By experiment, one obtains for Nb3Ga (Pm-3n, Cr3Si type, annealed) a unit cell of a = 5.171 Å.

Measurements on SrC2 (tetragonal) yield a unit cell of a = 4.11 Å, c = 6.68 Å.

By experiment, one obtains for CeFeSi (P4/nmm, PbFCl type) a unit cell of a = 4.062 Å, c = 6.752 Å.

By experiment, one obtains for CdGa2S4 (tetragonal chalcopyrite type) a unit cell of a = 5.553 Å, c = 10.172 Å.

Measurements on NiPbF6 (R-3, LiSbF6 type, 298 K) yield a unit cell of a = 5.21 Å, c = 14 Å.

By experiment, one obtains for Pd5Zn21 (I-43m, γ-brass) a unit cell of a = 9.107 Å.

Measurements on K2Tc2Cl6 yield a unit cell of a = 8.287 Å, b = 13.956 Å, c = 8.664 Å.

By experiment, one obtains for SnSb4Te7 (hexagonal, tetradymite-like layered) a unit cell of a = 4.313 Å, c = 23.796 Å.

By experiment, one obtains for MnCl2(H2O)2 (monoclinic, CoCl2·2H2O type, 298 K) a unit cell of a = 7.409 Å.

By experiment, one obtains for Ni3S4 (Fd-3m, spinel) a unit cell of a = 9.489 Å.

Measurements on TaSi2 (P6222, CrSi2 type) yield a unit cell of a = 4.783 Å.

Measurements on Sn (α) yield a unit cell of a = 6.491 Å.

Measurements on Fe0.5Ni0.5P3 (Im-3, skutterudite) yield a unit cell of a = 7.753 Å.

By experiment, one obtains for Fe2GeTe4 (orthorhombic, alternative orthorhombic cell) a unit cell of a = 13.52 Å.

Measurements on Ag2SO4 (thenardite type) yield a unit cell of b = 10.233 Å, c = 12.689 Å.

By experiment, one obtains for Pb5(PO4)3Cl (pyromorphite) a unit cell of a = 9.97 Å, c = 7.33 Å.

Measurements on SrBi4Ti4O15 yield a unit cell of c = 41 Å.

By experiment, one obtains for CsVF4 (tetragonal, 298 K) a unit cell of a = 7.77 Å.

Measurements on Mg0.8Fe0.2SiO3 (powder, majorite garnet, nominal composition, some Fe3+, trace stishovite) yield a unit cell of a = 11.529 Å, c = 11.446 Å.

By experiment, one obtains for TaZn2 (P63/mmc, MgNi2 type (C36)) a unit cell of a = 5.04 Å, c = 16.21 Å.

By experiment, one obtains for AuMg (Pm-3m, CsCl type) a unit cell of a = 3.259 Å.

Measurements on S (yellow, 293 K) yield a unit cell of a = 10.5 Å, b = 12.95 Å, c = 24.6 Å.

By experiment, one obtains for ZnTeMoO6 a unit cell of a = 5.255 Å, b = 5.044 Å, c = 8.909 Å.

By experiment, one obtains for Na3Sb (hP8) a unit cell of a = 5.37 Å.